Laboratory data

Q: What melting point has been measured for Fe (ingot iron)?
A: 1813 K.

Task: give the experimental result for Ho (bcc).
Answer: melting point 1734 K

Q: What melting point has been measured for PuF3?
A: 1700 K.

Q: What melting point has been measured for Ta (Im-3m, bcc)?
A: 3266 K.

Task: give the experimental result for Al (ITS-90 freezing point at 1 atm).
Answer: melting point 933.47 K

Task: give the experimental result for H2O (ice, triple point, ITS-90 fixed point).
Answer: melting point 273.16 K

Task: give the experimental result for NaNO3 (β).
Answer: melting point 579.2 K

Task: give the experimental result for Pu (approximate).
Answer: melting point 913 K

Task: give the experimental result for Cu0.67Zn0.24Al0.09 (Cu-25.9Zn-4.0Al by weight).
Answer: melting point 1230 K

Task: give the experimental result for ZnBr2.
Answer: melting point 671 K

Task: give the experimental result for IrF6.
Answer: melting point 317.15 K

Q: What melting point has been measured for MgCl2(H2O)6 (monoclinic)?
A: 390 K.

Q: What melting point has been measured for RbCl?
A: 998 K.

Q: What melting point has been measured for H3PO4 (monoclinic)?
A: 316 K.

Task: give the experimental result for Ni2Al3.
Answer: melting point 1405 K

Q: What melting point has been measured for H2O (ice, IPTS-68 scale)?
A: 273.15 K.